Values from experiment

compound & method & highest zone-centre phonon [cm⁻¹] \\
\hline
ZnF2 (P42/mnm, rutile, B2g Raman) & experiment & 522 \\